| Crystal | Forbidden gap (eV) |
|---|---|
| Cu3N | 1.75 |
| Bi2O2NCN | 1.8 |